## Mn2(AsO4)(OH) (at 589 nm, sarkinite, middle principal value)
Measured results
refractive index: 1.793

## H2O (ice, along c)
Measured results
refractive index: 1.312

## NaAlSi2O6 (at 589 nm, jadeite, relatively pure natural mineral, approximate, least principal value)
Measured results
refractive index: 1.654

## (CaO)4(Al2O3)(H2O)13 (at 589 nm, β, along c)
Measured results
refractive index: 1.514

## Mg1.853Fe0.147SiO4 (Pnma, at 589 nm, olivine, natural crystal, Fe includes minor Mn, least principal value)
Measured results
refractive index: 1.6507

## (CaO)4(Al2O3)(H2O)11 (at 589 nm, along c)
Measured results
refractive index: 1.524

## Si (3-5 um infrared band)
Measured results
refractive index: 3.43

## Zn (at 505 nm, in the basal plane)
Measured results
refractive index: 0.7568

## GaSb (zinc blende)
Measured results
refractive index: 3.71

## Si (film, transparent from 1.2 um)
Measured results
refractive index: 3.6

## HMgPO4(H2O)7 (at 589 nm, middle principal value)
Measured results
refractive index: 1.485

## Sb2O4 (at 589 nm, cervantite, middle principal value)
Measured results
refractive index: 2.04

## InSb (at 413 nm, 300 K)
Measured results
refractive index: 3.37

## HgS (α (cinnabar), along c)
Measured results
refractive index: 3.201

## ThO2 (film, at 215 nm, 71.3 nm film, graded-index model with dispersion formula)
Measured results
refractive index: 1.969

## Na2Cr2O7(H2O)2 (P21/m, at 589 nm, monoclinic, middle principal value)
Measured results
refractive index: 1.6994

## FePO4(H2O)2 (at 589 nm, metastrengite (phosphosiderite), greatest principal value)
Measured results
refractive index: 1.738

## NH4H2PO4 (at 404.656 nm, along c)
Measured results
refractive index: 1.4916

## Mg2CaCl6(H2O)12 (at 589 nm, tachydrite, in the basal plane)
Measured results
refractive index: 1.522

## Fe (at 10600 nm, 298 K)
Measured results
refractive index: 7.6

## LiFe0.7Mn0.3PO4 (at 589 nm, triphylite, least principal value)
Measured results
refractive index: 1.694

## SnS (at 1000 nm, along a, 298 K)
Measured results
refractive index: 4.2

## Ag (at 10000 nm)
Measured results
refractive index: 10.7

## GaAs (at photon energy near the band gap, 300 K)
Measured results
refractive index: 3.65